The forbidden gap in MgDy₂S₄ amounts to 2.38 eV. Consider CdDy₂S₄, which has a forbidden gap of 2.5 eV.